Q: What Schottky barrier for electrons has been measured for Ga2O3 (C2/m, β, n-type, doping 5-8E18 per cm3, e-beam evaporated contact, ideality factor 1.53, with Cu)?
A: 1.13 eV.

Task: give the experimental result for SiC (P63mc, (000-1) face, 6H, n-type, C face, with Ni, 300 K).
Answer: Schottky barrier for electrons 1.3 eV